By experiment, one obtains for Ti2FeO0.5H0.82 (Fd-3m, E93, for H, 200 to 290 K) an activation energy of diffusion of 87 meV.
Measurements on LaNi4.8H6 (β, for H, 210 to 300 K) yield an activation energy of diffusion of 244 meV.